Reported measurements

composition & method & cohesive energy [eV per atom] \\
\hline
ZrO2 (heat of atomization, solid oxide) & experiment & 7.7 \\
Ne (fcc, low temperature) & experiment & 0.02 \\
TaB2 (hexagonal, atomization energy from thermochemical data at 298 K, 298 K) & experiment & 7.37 \\
Ge (heat of sublimation at 298 K, 298 K) & experiment & 3.88 \\